Researchers measured Ge (purest available material, drift, 300 K) and found that its hole mobility is 1800 cm²/(V s).
Researchers measured InSb (earlier literature value, 298 K) and found that its hole mobility is 750 cm²/(V s).
When Bi2Te3 (polycrystal, 1.7e+19 carriers per cm³, p-type, 47.6 wt% Te, 293 K) is measured, the hole mobility is 107 cm²/(V s).
When AlN (wurtzite, drift, 300 K) is measured, the hole mobility is 14 cm²/(V s).
Researchers measured ZnGeP2 (I-42d, 2.5e+10 carriers per cm³, chalcopyrite, Au-doped, p-type, Hall, 300 K) and found that its hole mobility is 30 cm²/(V s).
Researchers measured GaN (film, 8.1e+17 carriers per cm³, p-type, Mg-doped, MBE-grown, before annealing, Hall, 300 K) and found that its hole mobility is 2 cm²/(V s).
When ZnSe (film, 9e+17 carriers per cm³, p-type, Li and N co-doped, MOVPE on GaAs) is measured, the hole mobility is 40 cm²/(V s).
Researchers measured Hg0.68Cd0.32Te (film, 1.4e+16 carriers per cm³, p-type, arsenic-doped MOCVD epitaxial layer, Hall, 77 K) and found that its hole mobility is 501 cm²/(V s).